Measured properties

| formula | thermal conductivity [W/(m K)], experimental |
|---|---|
| Si3N4 (ceramic, β, hot-pressed without additives, over 98% dense, 800 K) | 22 |
| Pb (polycrystal, chemical lead, 298 K) | 34.6 |
| Mo (1111 K) | 104 |
| ZrSiO4 (ceramic, zircon, 298 K) | 5.02 |
| Al2O3 (R-3c, corundum, 250 K) | 58 |
| Al (373 K) | 218 |
| InSb (1e+16 carriers per cm³, p-type, 273 K) | 17 |
| Cu (rounded value) | 380 |
| TiN0.79 (ceramic, 10-12% porosity, 1800 K) | 26 |
| MgSiO3 (enstatite, 293 K) | 4.8 |
| Zr (873 K) | 21.52 |
| W (99.5 wt% W, sintered, hot swaged and annealed) | 174 |